Laboratory data

KBr0.49Cl0.51 (3.12 K) by measurement -> thermal conductivity 0.236 W/(cm K)
Al (fully annealed, high purity, 273.2 K) by measurement -> thermal conductivity 2.36 W/(cm K)
S (298 K) by measurement -> thermal conductivity 0.003 W/(cm K)
Gd (α, 298 K) by measurement -> thermal conductivity 0.105 W/(cm K)
InP (F-43m, zincblende, 77 K) by measurement -> thermal conductivity 5.3 W/(cm K)
RbCl (Fm-3m, rocksalt, 298 K) by measurement -> thermal conductivity 0.028 W/(cm K)
GaN (film, 3e+18 carriers per cm³, n-type, HVPE film on sapphire (0001), 300 K) by measurement -> thermal conductivity 1.1 W/(cm K)
Fe (99.998+% pure, recommended value, 100 K) by measurement -> thermal conductivity 1.32 W/(cm K)